{"formula": "PbMoO4 (I41/a, wulfenite, scheelite type)", "source": "measured", "unit cell": "a = 5.435 Å, c = 12.11 Å"}
{"formula": "Tl6As15S25 (imhofite)", "source": "measured", "unit cell": "a = 8.755 Å, b = 24.425 Å, c = 5.739 Å"}
{"formula": "HgSb4S8 (livingstonite)", "source": "measured", "unit cell": "c = 30.567 Å"}
{"formula": "Sn4As3 (R-3m, laitakarite type)", "source": "measured", "unit cell": "a = 4.09 Å, c = 36.06 Å"}
{"formula": "CuAl6(PO4)4(OH)8(H2O)4 (turquoise, triclinic)", "source": "measured", "unit cell": "a = 7.48 Å, b = 9.95 Å, c = 7.68 Å"}
{"formula": "RhCr3 (Pm-3n, A15, annealed at 1200 C)", "source": "measured", "unit cell": "a = 4.656 Å"}
{"formula": "Mg3Zn2Cu2Ni2 (cubic)", "source": "measured", "unit cell": "a = 7.03 Å"}
{"formula": "Sb2S3 (stibnite, 298 K)", "source": "measured", "unit cell": "a = 11.25 Å, b = 11.33 Å, c = 3.84 Å"}
{"formula": "V2Fe2Si (R phase, hexagonal axes)", "source": "measured", "unit cell": "a = 10.799 Å, c = 19.243 Å"}
{"formula": "ZrRu2Zn20 (Fd-3m, powder)", "source": "measured", "unit cell": "a = 14.038 Å"}
{"formula": "Ge (cubic (FCC lattice))", "source": "measured", "unit cell": "a = 5.657 Å"}
{"formula": "NaNH4HPO4(H2O)4", "source": "measured", "unit cell": "a = 6.92 Å, b = 10.61 Å, c = 6.44 Å"}
{"formula": "Mg2SiO4 (forsterite, olivine type)", "source": "measured", "unit cell": "a = 10.197 Å, b = 5.982 Å, c = 4.757 Å"}
{"formula": "MoC (face-centered cubic)", "source": "measured", "unit cell": "a = 4.28 Å"}
{"formula": "CeRu4P12 (Im-3, filled skutterudite)", "source": "measured", "unit cell": "a = 8.038 Å"}
{"formula": "EuF3 (P63/mmc, β, LaF3 type (tysonite))", "source": "measured", "unit cell": "a = 3.993 Å, c = 7.091 Å"}